CaCO3 (P63/mmc, vaterite, synthetic) | lab-measured | unit cell a = 7.135 Å, c = 16.98 Å
AlPt (cubic) | lab-measured | unit cell a = 4.85 Å
CuPb13Sb7S24 (meneghinite, orthorhombic) | lab-measured | unit cell a = 24.055 Å, b = 4.129 Å, c = 11.336 Å
K3Sb (P63/mmc, Na3As type) | lab-measured | unit cell a = 6.025 Å, c = 10.693 Å
MnSeO4(H2O)2 (orthorhombic) | lab-measured | unit cell a = 10.47 Å, b = 10.51 Å, c = 9.24 Å
PbSO3 | lab-measured | unit cell a = 7.903 Å, b = 5.488 Å, c = 6.802 Å
Al4SiO8 (2:1 mullite, 298 K) | lab-measured | unit cell a = 7.579 Å, b = 7.691 Å, c = 2.888 Å
GdH3 (P-3c1, HoH3 type) | lab-measured | unit cell a = 6.466 Å, c = 6.717 Å
Ce (Fm-3m, fcc, dense low-temperature phase) | lab-measured | unit cell a = 4.85 Å
YO0.7F1.6 (P4/nmm, tetragonal PbFCl type) | lab-measured | unit cell a = 3.93 Å, c = 5.46 Å
Rh2MnSn (Fm-3m, L21, 298 K) | lab-measured | unit cell a = 6.252 Å
SiC (β (cubic)) | lab-measured | unit cell a = 4.349 Å